composition, source, refractive index
"AlOOH (at 589 nm, diaspore, average over directions)", lab-measured, 1.72
"GaAs (F-43m, zincblende, about 540-590 nm where possible)", lab-measured, 4.025
ZnSe (infrared ATR material), lab-measured, 2.43
"KAlSi3O8 (at 589 nm, adularia, least principal value)", lab-measured, 1.518